Laboratory data

[measured] BeO (ceramic, 99.5% beryllia, approximate): melting point = 2570 °C
[measured] SrDy2S4 (orthorhombic): melting point = 1850 °C
[measured] Cs3FeCl5: melting point = 524 °C
[measured] AlCl3 (layer type, approximate): melting point = 192 °C